Experimental results

As measured, Au (film, at 450 nm, evaporated mirror coating) is found to have an extinction coefficient of 1.9. As measured, InP (F-43m, at 206.6 nm, zincblende) is found to have an extinction coefficient of 2.1. Ir (at 563.5 nm) was studied experimentally, and its extinction coefficient equals 4.4. Re (at 488 nm, in the basal plane) was studied experimentally, and its extinction coefficient equals 2.8. As measured, Cu (film, at 22.96 nm) is found to have an extinction coefficient of 0.12. As measured, Ge (at 400 nm, 298 K) is found to have an extinction coefficient of 2.2. As measured, Cu0.58Ni0.42 (at 589.3 nm, composition converted from 40 vol% Ni) is found to have an extinction coefficient of 3.1. As measured, Ru (at 633 nm, in the basal plane) is found to have an extinction coefficient of 4.9. As measured, Si (amorphous, at 365 nm) is found to have an extinction coefficient of 2.7. As measured, Ni (at 124 nm) is found to have an extinction coefficient of 0.87. Ag (at 1000 nm) was studied experimentally, and its extinction coefficient equals 7. As measured, Cr (at 502 nm) is found to have an extinction coefficient of 4.5. As measured, Ag (at 160 nm, 298 K) is found to have an extinction coefficient of 0.83. As measured, GaAs (at 400 nm) is found to have an extinction coefficient of 2.1. InP (at 600 nm) was studied experimentally, and its extinction coefficient equals 0.32. GaAs (at 248 nm) was studied experimentally, and its extinction coefficient equals 4.1. Au (at 589 nm, electrolytic) was studied experimentally, and its extinction coefficient equals 2.8. As measured, Zn (at 507.1 nm, along c) is found to have an extinction coefficient of 3.4. As measured, Pt (at 775 nm) is found to have an extinction coefficient of 4.9. VO2 (film, at 1000 nm, semiconducting state, 298 K) was studied experimentally, and its extinction coefficient equals 0.14. As measured, GaAs (at 476.9 nm) is found to have an extinction coefficient of 0.54. Ni (at 1000 nm) was studied experimentally, and its extinction coefficient equals 5.3. As measured, SiO2 (amorphous, at 25000 nm) is found to have an extinction coefficient of 0.4. As measured, Ag (at 620 nm) is found to have an extinction coefficient of 3.9.